Values from experiment

## Er (averaged over directions, 300 K)
Experimental results
linear thermal expansion coefficient: 9.5 10⁻⁶/K

## Ag (273 K)
Experimental results
linear thermal expansion coefficient: 18.3 10⁻⁶/K

## Al2O3 (Alundum, approximate, 373 K)
Experimental results
linear thermal expansion coefficient: 8 10⁻⁶/K

## V (bcc)
Experimental results
linear thermal expansion coefficient: 7.74 10⁻⁶/K

## Fe (273 to 373 K)
Experimental results
linear thermal expansion coefficient: 11.9 10⁻⁶/K

## BeO (hexagonal, along c, 293 to 1073 K)
Experimental results
linear thermal expansion coefficient: 7.9 10⁻⁶/K

## Cr (273 K)
Experimental results
linear thermal expansion coefficient: 5.6 10⁻⁶/K

## Y2Mo3O12 (powder, along b)
Experimental results
linear thermal expansion coefficient: -6.293 10⁻⁶/K

## Al2O3 (R-3c, ruby, doped with 0.05% Cr, along c, 298 K)
Experimental results
linear thermal expansion coefficient: 6.7 10⁻⁶/K

## GaAs
Experimental results
linear thermal expansion coefficient: 6.1 10⁻⁶/K

## Mg2Al4Si5O18 (polycrystal, cordierite, hexagonal cell, crystallised from glass at 1000 C, 2 h, 295 to 1073 K)
Experimental results
linear thermal expansion coefficient: 1.17 10⁻⁶/K

## V (polycrystal, annealed)
Experimental results
linear thermal expansion coefficient: 7.74 10⁻⁶/K

## La2O3 (298 to 1053 K)
Experimental results
linear thermal expansion coefficient: 11.9 10⁻⁶/K

## Mo (Im-3m, bcc, 273 to 773 K)
Experimental results
linear thermal expansion coefficient: 5.7 10⁻⁶/K

## CaHfO3 (298 to 1273 K)
Experimental results
linear thermal expansion coefficient: 7.28 10⁻⁶/K

## GaP (600 K)
Experimental results
linear thermal expansion coefficient: 5.5 10⁻⁶/K

## SiC (ceramic, typical value)
Experimental results
linear thermal expansion coefficient: 4.3 10⁻⁶/K

## MgMnSiO4 (olivine, along c, 293 to 1273 K)
Experimental results
linear thermal expansion coefficient: 11.9 10⁻⁶/K

## Ag (Fm-3m, fcc, 273 to 373 K)
Experimental results
linear thermal expansion coefficient: 18.8 10⁻⁶/K

## CaF2 (approximate, 250 K)
Experimental results
linear thermal expansion coefficient: 18 10⁻⁶/K

## As2Se3 (amorphous)
Experimental results
linear thermal expansion coefficient: 21 10⁻⁶/K

## TiO2 (P42/mnm, rutile, along c, 313 K)
Experimental results
linear thermal expansion coefficient: 9.2 10⁻⁶/K

## LiF (523 K)
Experimental results
linear thermal expansion coefficient: 42.4 10⁻⁶/K

## SiO2 (P42/mnm, stishovite, along a, 298 to 673 K)
Experimental results
linear thermal expansion coefficient: 6.6 10⁻⁶/K